DyCrO4 (I41/a, powder, scheelite) | measured | Néel temperature 20 K
Li3Ni2BiO6 (C2/m, polycrystal) | measured | Néel temperature 5.5 K
TmCrO3 (Cr sublattice ordering, canted antiferromagnet, for Cr) | measured | Néel temperature 124 K
BaCo2(AsO4)2 (helimagnetic ordering, zero field) | measured | Néel temperature 5.4 K
GdOs2Al10 (Cmcm, YbFe2Al10 type) | measured | Néel temperature 18 K
Sr2FeO3 | measured | Néel temperature 179 K
HoSb (Fm-3m, NaCl type) | measured | Néel temperature 5.25 K
Dy (P63/mmc, hcp, paramagnetic to helical) | measured | Néel temperature 179 K
Cs2FeCl5(H2O)4 | measured | Néel temperature 0.185 K
Mn4FeSi3 | measured | Néel temperature 99 K
CrS | measured | Néel temperature 450 K
Nd (ordering on cubic sites) | measured | Néel temperature 7.8 K
Co2RuO4 (approximate) | measured | Néel temperature 20 K
LiMn2O4 (spinel, long-range order coexists with diffuse magnetic scattering) | measured | Néel temperature 65 K
NdBa2Cu3O6.13 (powder, Nd sublattice ordering, approximate) | measured | Néel temperature 1.75 K
GdVO4 | measured | Néel temperature 2.5 K